Laboratory data

## Pd2Zr (tI6)
Measured results
unit cell: a = 3.4 Å

## La13Ga8Sb21 (hexagonal)
Measured results
unit cell: a = 17.66 Å, c = 4.34 Å

## Er(OH)3 (P63/m)
Measured results
unit cell: a = 6.24 Å, c = 3.52 Å

## Y4Cu(CO3)4Cl(OH)5(H2O)2 (decrespignyite-(Y), natural mineral, part of Y replaced by heavy rare earths)
Measured results
unit cell: a = 8.9 Å, b = 22.77 Å, c = 8.59 Å

## Mo5Si3 (tetragonal T1)
Measured results
unit cell: a = 9.64 Å, c = 4.91 Å

## Sb2AsS2 (paakkonenite)
Measured results
unit cell: a = 10.75 Å, b = 3.96 Å, c = 12.49 Å

## CsBi2Ti2NbO9.80 (P4/mmm, powder, tetragonal layered perovskite, 973 K)
Measured results
unit cell: a = 3.89 Å, c = 15.58 Å

## Sm (R-3m, α, hexagonal axes, 298 K)
Measured results
unit cell: a = 3.63 Å, c = 26.21 Å